compound, source, Pockels coefficient [pm/V]
"Sr0.75Ba0.25Nb2O6 (at 515 nm, r33)", measured, 1340
"CuGaS2 (I-42d, at 3390 nm, chalcopyrite, r63, clamped)", measured, 1.05
"KTiOAsO4 (orthorhombic, r13, unclamped)", measured, 15
"BaTiO3 (r13, clamped, 298 K)", measured, 8
"CdTe (at 10000 nm, r41)", measured, 6.8
"Ca2Nb2O7 (at 630 nm, r63, clamped)", measured, 0.9
"LiTaO3 (at 600 nm, r13)", measured, 7.9
"CsTiOAsO4 (at 632.8 nm, r33, unclamped, 298 K)", measured, 38